[measured] H2Ca5(AsO4)4(H2O)4 (C2/c, sainfeldite): density = 3.04 g/cm³
[measured] PbTeCl2 (kolarite, calculated from cell): density = 9.14 g/cm³
[measured] SiO2 (β-quartz, 853 K): density = 2.53 g/cm³
[measured] MgAl2O4 (spinel, specific gravity, natural mineral, 298 K): density = 3.55 g/cm³
[measured] S7NH: density = 2.01 g/cm³
[measured] CaMn2O4 (marokite, calculated from X-ray cell): density = 4.63 g/cm³
[measured] Mo5Si3 (I4/mcm, D8m): density = 8.2 g/cm³
[measured] Cr2N (hexagonal close-packed (L'3)): density = 6.51 g/cm³
[measured] Li8Zr3Si5O20: density = 4.02 g/cm³
[measured] Al9Co2 (P21/c, monoclinic): density = 3.67 g/cm³
[measured] KSmO2 (R-3m, α-NaFeO2 type): density = 5.45 g/cm³
[measured] LiAlSi2O6 (γ-spodumene (high-quartz structure)): density = 2.395 g/cm³